Experimental results

Task: give the experimental result for BaFe2As2 (I4/mmm, ThCr2Si2 type, spin density wave).
Answer: magnetic order antiferromagnetic

Task: give the experimental result for Tb (below the helical antiferromagnetic phase).
Answer: magnetic order ferromagnetic

Task: give the experimental result for GdFe4As12 (Im-3, filled skutterudite).
Answer: magnetic order ferromagnetic

Q: What magnetic order has been measured for PrB6 (commensurate below about 4.2 K)?
A: antiferromagnetic.

Q: What magnetic order has been measured for YBaCuFeO5 (incommensurate to commensurate antiferromagnetic transition)?
A: antiferromagnetic.

Task: give the experimental result for PrCrO3 (Cr sublattice, canted with weak ferromagnetic component).
Answer: magnetic order antiferromagnetic

Q: What magnetic order has been measured for Fe0.64Ni0.32Co0.04?
A: ferromagnetic.

Task: give the experimental result for Ba2ScO3CoAs (P4/nmm, polycrystal, Sr2GaO3CuS type).
Answer: magnetic order ferromagnetic

Q: What magnetic order has been measured for Cu18Fe16S32 (talnakhite)?
A: antiferromagnetic.

Q: What magnetic order has been measured for TbNi2B2C (longitudinal spin-density wave, weak ferromagnetism below about 8 K)?
A: antiferromagnetic.

Q: What magnetic order has been measured for CaMnO3 (perovskite)?
A: antiferromagnetic.

Task: give the experimental result for IrMn (P4/mmm, L1_0).
Answer: magnetic order antiferromagnetic

Task: give the experimental result for Tb (P63/mmc, hcp, below 221 K; helical antiferromagnetic from 221 to 227.7 K).
Answer: magnetic order ferromagnetic

Q: What magnetic order has been measured for Zn0.94Fe0.06O (from room-temperature hysteresis, very weak magnetisation, 298 K)?
A: ferromagnetic.

Q: What magnetic order has been measured for La0.7Pb0.3MnO3 (perovskite)?
A: ferromagnetic.

Task: give the experimental result for CeOs2Al10.
Answer: magnetic order antiferromagnetic